Values from experiment

compound & method & diffusion prefactor D0 [cm²/s] \\
\hline
Ni (interdiffusion, 0 to 0.17 at% Al, for Al, 1073 to 1243 K) & experiment & 1.1 \\